Reported measurements

[experimental] Fe0.4Ni0.6 (293 K): spin-wave stiffness = 235 meV Å²
[experimental] Fe0.630Ni0.370: spin-wave stiffness = 102 meV Å²